Values from experiment

By experiment, one obtains for H2O (ice, average value) a linear thermal expansion coefficient of 50.4 10⁻⁶/K.
Measurements on Er (hcp) yield a linear thermal expansion coefficient of 12.2 10⁻⁶/K.